| compound | unit cell, experimental |
|---|---|
| LiMo8O10 (I41md) | a = 5.851 Å, c = 24.783 Å |
| LiI | a = 6 Å |
| Bi(PO3)3 | a = 13.732 Å, b = 6.933 Å, c = 7.152 Å |
| TiH (P42/n, γ hydride, face-centered tetragonal, metastable precipitate in α-Ti) | a = 4.21 Å, c = 4.6 Å |
| Na4B10O17(H2O)3 (biringuccite) | a = 11.195 Å, b = 6.561 Å, c = 20.757 Å |
| SrCuO2 (film, tetragonal, epitaxial on SrTiO3(001), grown at 700 °C) | c = 3.47 Å |
| Cd0.7In0.3V0.3Cr1.7S4 (Fd-3m, spinel) | a = 10.308 Å |
| Cu2GeTe3 (ZnS type) | a = 5.95 Å |